Experiment gives MgO (at 3303.3 nm, 296.45 K) a refractive index of 1.6853.
Experiment gives GaAs (at 4300 nm) a refractive index of 3.4.
Experiments find that CaWO4 (at 589 nm, scheelite, natural mineral, in the basal plane) has a refractive index of 1.92.
Experiments find that MgSO4(H2O)7 (at 589 nm, orthorhombic, least principal value) has a refractive index of 1.4326.
Experiment gives Nd2O3 (film, near-infrared) a refractive index of 1.93.
Experiment gives LiF a refractive index of 1.38.
Experiment gives CaB6O10(H2O)4 (at 589 nm, nobleite, greatest principal value) a refractive index of 1.554.
Experiment gives Ba(UO2)6O4(OH)6(H2O)8 (at 589 nm, billietite) a refractive index of 1.8.